Q: What Néel temperature has been measured for MnTe2 (Pa-3, cubic)?
A: 84 K.

Task: give the experimental result for Tb (extrapolated to 1 bar from high-pressure data).
Answer: Néel temperature 227 K

Q: What Néel temperature has been measured for Mn (α-Mn)?
A: 95 K.

Task: give the experimental result for Er2Ba4Cu7O15 (R2-4-7 structure, Er sublattice ordering, quasi 3-D).
Answer: Néel temperature 0.54 K